Measured properties

formula	linear thermal expansion coefficient (measured) [10⁻⁶/K]
CsCl (298 K)	50
ZrSiO4 (I41/amd, zircon, 298 to 1773 K)	5.1
CaZrO3 (ceramic, mean coefficient up to the stated temperature, 1173 K)	8.5
MgO (Fm-3m, NaCl type, mean linear coefficient, alpha_1000)	13
Sb (290 to 373 K)	10.88
Mo (1500 K)	7.5
P (white, cubic, 293 K)	126
Ag (linear coefficient at 0 C, 273 K)	18.2
UO2 (ceramic, porosity 0-5%, 293 to 1255 K)	10.1
CaCO3 (aragonite, along b, 293 to 673 K)	18.6
Al2O3 (ceramic, 99.5% Al2O3 ceramic, 298 to 1073 K)	7.6
Ag2Al (powder, along a, 700 K)	15
Pr0.6Sr0.4Co0.8Fe0.2O3 (mean above room temperature)	19.6
MgFeTaO5 (along a)	1.9
LuAlO3 (perovskite, average of literature values, along c, 298 K)	5
Pd	10.9
BeO (ceramic)	7.58
Al2O3 (corundum, along c, 293 to 373 K)	5.5
CsBr (cubic, 273 K)	47
Ag (room temperature or 0-100 C mean)	18.8
UO2	9.54
SiO2 (amorphous, Type III, wet synthetic, 273 to 573 K)	0.6
Y2(WO4)3 (orthorhombic, along c, 293 to 1073 K)	-7.6
Mo (200 K)	4.35